Measured properties

Experiment gives Th2Fe17N2.6 (18h site average, for Fe, 85 K) a hyperfine field of 331 kOe. Experiments find that FeSO4 (for Fe, 4.2 K) has a hyperfine field of 185 kOe. Experiments find that Fe5Ge3 (P63/mmc, B8_2, 2c site, for Fe, 4.2 K) has a hyperfine field of 265 kOe. Experiments find that EuCO3 (saturation value, Eu2+, Eu-151, for Eu) has a hyperfine field of 319 kOe. Experiment gives Fe (dilute substitutional I-129 impurity in Fe, implanted Te-129m source, for I) a hyperfine field of 1130 kOe. Experiment gives GdFe3 (R-3m, PuNi3 type, c site, for Fe, 4.2 K) a hyperfine field of 249 kOe. Experiments find that FeCl2 (amorphous, film, average of a broad field distribution, vapour-deposited at about 10 K, for Fe, 8 K) has a hyperfine field of 85 kOe. Experiments find that Y3Fe4.82Cu0.09Ge0.09O12 (polycrystal, garnet, Cu2+ on octahedral (16a) site, for Cu, 4.2 K) has a hyperfine field of 195 kOe. Experiments find that Fe0.91C0.09 (martensite, Fe nearest neighbour to octahedral C, for Fe, 65 K) has a hyperfine field of 316 kOe. Experiments find that Fe4N (γ', face-centre Fe site II, intensity 1, for Fe, 298 K) has a hyperfine field of 219.2 kOe. Experiment gives Fe3O4 (Fd-3m, polycrystal, spinel, A (tetrahedral) site, for Fe, 298 K) a hyperfine field of 493 kOe. Experiments find that Na3Fe5O9 (Fe(1) tetrahedral site, extrapolated to 0 K, for Fe, 0 K) has a hyperfine field of 485 kOe. Experiment gives Fe0.5Mn0.5TiO3 (ilmenite, zero applied field, used to calculate spectrum lines, for Fe, 4.2 K) a hyperfine field of 75 kOe. Experiments find that Fe2O3 (α, Fe3+, for Fe, 78 K) has a hyperfine field of 525 kOe. Experiments find that FeSn (one of two spin-axis/EFG orientations, for Fe, 4 K) has a hyperfine field of 146 kOe. Experiment gives Y3Fe5O12 (high-pressure phase, octahedral site, for Fe, 4.2 K) a hyperfine field of 542 kOe.